Reported measurements

- BeO (P63mc, bromellite): elastic constant C33 (experimental) 492 GPa
- (PbMg0.3333Nb0.6667O3)0.67(PbTiO3)0.33 (poled, small signal): elastic constant C33 (experimental) 103.8 GPa
- H2O (ice, hexagonal, 257 K): elastic constant C33 (experimental) 14.9 GPa
- In (extrapolated to 0 K, normal state, 0 K): elastic constant C33 (experimental) 51.6 GPa
- Al2O3 (R-3c, α (sapphire)): elastic constant C33 (experimental) 502 GPa
- La3Ga5SiO14 (langasite): elastic constant C33 (experimental) 261.4 GPa
- K2.89Li1.55Nb5.11O15 (tetragonal, constant electric field): elastic constant C33 (experimental) 109 GPa
- U (α, 293 K): elastic constant C33 (experimental) 267 GPa